By experiment, one obtains for KC16 (~A9) a unit cell of a = 4.94 Å, c = 17.45 Å.
Measurements on Nb2InC (211 MAX phase) yield a unit cell of a = 3.17 Å, c = 14.37 Å.
By experiment, one obtains for ZrSi2 (orthorhombic) a unit cell of b = 14.761 Å.
By experiment, one obtains for FeCr2O4 (Fd-3m, H1_1 (spinel type)) a unit cell of a = 8.37 Å.
Measurements on Nb15Ni20Ti16Zr29Co19 (polycrystal, bcc, near-equimolar phase in two-phase annealed alloy, composition by EDS) yield a unit cell of a = 3.093 Å.
Measurements on CuFe2S3 (cubanite) yield a unit cell of a = 6.231 Å, b = 11.117 Å, c = 6.467 Å.
Measurements on Mn1.11Al0.89 (tetragonal) yield a unit cell of a = 2.77 Å, c = 3.54 Å.
Measurements on K2BaNi(NO2)6 yield a unit cell of a = 10.69 Å.
By experiment, one obtains for BaCeO3 (orthorhombic) a unit cell of a = 6.212 Å, b = 6.235 Å, c = 8.781 Å.
By experiment, one obtains for V6C5 (P31, trigonal, ordered) a unit cell of a = 5.09 Å, c = 14.4 Å.
By experiment, one obtains for Ni3Sn4 (Ni3Sn4 type, monoclinic) a unit cell of b = 4.064 Å.
Measurements on CdCe6Si2S14 (hexagonal) yield a unit cell of c = 5.688 Å.